Ag (from elastic data, averaged over directions, elastic, 4 K) | experimental | Debye temperature 216 K
NbC0.98 (calorimetric) | experimental | Debye temperature 604 K
W0.12Re0.88 (P63/mmc, A3 (hcp), low-temperature limit, calorimetric) | experimental | Debye temperature 332 K
LaV2Al20 (approximate value, calorimetric) | experimental | Debye temperature 510 K